Experimental results

Task: give the experimental result for Ir (cubic, 300 K).
Answer: elastic constant C11 580 GPa

Q: What elastic constant C11 has been measured for In (tetragonal, adiabatic, 298 K)?
A: 45.4 GPa.